Band gap
- CsCdSmSe3: 2.47 eV
- samaria: 5.0 eV